Laboratory data

Al2O3 (R-3c, α-alumina structure, for Al) | lab-measured | diffusion prefactor D0 28 cm²/s
V (for Fe, 1823 to 2088 K) | lab-measured | diffusion prefactor D0 31.7 cm²/s
Cu6Sn5 (η, tracer, bulk, for Sn) | lab-measured | diffusion prefactor D0 0.0059 cm²/s
Pb (above 500 K, for Cu) | lab-measured | diffusion prefactor D0 0.0079 cm²/s
W (Im-3m, bcc, for N) | lab-measured | diffusion prefactor D0 0.024 cm²/s
Th (polycrystal, α, for Pa, 1043 to 1183 K) | lab-measured | diffusion prefactor D0 126 cm²/s
Cr0.1Ti0.9 (polycrystal, for Cr, 1198 to 1453 K) | lab-measured | diffusion prefactor D0 0.02 cm²/s
Ti (polycrystal, β, for Pu, 1173 to 1373 K) | lab-measured | diffusion prefactor D0 1e-06 cm²/s